| formula | melting point [°C], experimental |
|---|---|
| W | 3440 |